Measured properties

In the laboratory, LuB2 (hexagonal) shows a unit cell of a = 3.246 Å, c = 3.704 Å.
In the laboratory, Ni3Sn (P63/mmc, powder, LT, Mg3Cd type) shows a unit cell of a = 5.293 Å, c = 4.249 Å.
According to lab measurements, Mg(UO2)2(AsO4)2(H2O)12 (P42/n, novacekite, variable between samples) has a unit cell of c = 20.06 Å.
According to lab measurements, Ti2Co (Fd-3m, E9_3) has a unit cell of a = 11.3 Å.
According to lab measurements, Na2CdGe2S6 (monoclinic) has a unit cell of b = 12.672 Å.
In the laboratory, PbN2S2(NH3) (monoclinic) shows a unit cell of b = 16.123 Å.
In the laboratory, NiB (oC8) shows a unit cell of a = 2.93 Å.
In the laboratory, Li0.96Ni0.52Mn0.52O2 (R-3m, powder, layered R-3m, quenched from 800 C in 2% O2) shows a unit cell of a = 2.899 Å, c = 14.312 Å.
According to lab measurements, BaCO3 (aragonite type (witherite), 299 K) has a unit cell of a = 6.43 Å, b = 8.904 Å, c = 5.314 Å.
According to lab measurements, Mn79.5Fe15.6Cu4.9 (fct, martensite, face-centred tetragonal cell, 298 K) has a unit cell of a = 3.752 Å, c = 3.634 Å.
In the laboratory, NaB15 (orthorhombic) shows a unit cell of a = 5.847 Å, b = 8.415 Å.
According to lab measurements, Cd2ZrF8(H2O)6 (unique axis c, gamma 119.82 deg) has a unit cell of a = 11.464 Å, b = 13.732 Å, c = 8.223 Å.
In the laboratory, PCl6I (P-421m, tetragonal) shows a unit cell of a = 9.26 Å, c = 5.68 Å.
In the laboratory, EuFeO3 (distorted perovskite) shows a unit cell of a = 5.371 Å, b = 5.611 Å, c = 7.686 Å.
In the laboratory, Ca3Si2O7 (rankinite) shows a unit cell of a = 10.55 Å, b = 8.88 Å, c = 7.85 Å.
In the laboratory, Fe3O4 (magnetite) shows a unit cell of a = 8.399 Å.
According to lab measurements, Ba2MgReO6 (Fm-3m, double perovskite) has a unit cell of a = 8.095 Å.
According to lab measurements, Bi3Zn2TaO9 (pyrochlore, slightly distorted from cubic) has a unit cell of a = 10.93 Å.
According to lab measurements, Fe2TiO5 (pseudobrookite, Cmcm setting, 793 K) has a unit cell of a = 3.74 Å, b = 9.843 Å, c = 10.058 Å.
In the laboratory, Si3N4 (P63/m, powder, β, starting powder) shows a unit cell of a = 7.609 Å, c = 2.91 Å.
In the laboratory, HoMn0.3Cr0.7O3 (orthorhombic GdFeO3 type, high-pressure synthesised phase) shows a unit cell of a = 5.26 Å, b = 5.58 Å, c = 7.51 Å.
According to lab measurements, LiTiPO4F (powder, tavorite) has a unit cell of a = 5.199 Å, b = 5.314 Å, c = 7.243 Å.
According to lab measurements, Lu2PbSe4 (orthorhombic) has a unit cell of c = 4.07 Å.
In the laboratory, Fe4N (cubic, Fe4N type, 5.69% N) shows a unit cell of a = 3.788 Å.